Laboratory data

[experimental] Eu0.7La0.3B6: magnetic order = antiferromagnetic